Values from experiment

[experimental] MgNH4PO4(H2O)6 (298 K): formation enthalpy = -880 kcal/mol
[experimental] LiF (298 K): formation enthalpy = -145.57 kcal/mol
[experimental] PdO (298 K): formation enthalpy = -27.6 kcal/mol
[experimental] Sn2S3 (298 K): formation enthalpy = -63 kcal/mol